Laboratory data

## Fe17Th2
Experimental results
magnetic order: ferromagnetic

## FeSiO3 (orthoferrosilite, linear antiferromagnet, spins cant below 10 K)
Experimental results
magnetic order: antiferromagnetic

## CoFe (wairauite)
Experimental results
magnetic order: ferromagnetic

## Sm2Fe17N3 (rhombohedral)
Experimental results
magnetic order: ferromagnetic

## BiCrO3 (with weak parasitic ferromagnetism)
Experimental results
magnetic order: antiferromagnetic

## Ho2O2S (P-3m1)
Experimental results
magnetic order: antiferromagnetic

## BiCr0.6Ga0.4O3 (R3c, R3c perovskite, with weak ferromagnetism)
Experimental results
magnetic order: antiferromagnetic

## FeRh (Pm-3m, CsCl (B2), below first-order transition to ferromagnetic state at about 350 K)
Experimental results
magnetic order: antiferromagnetic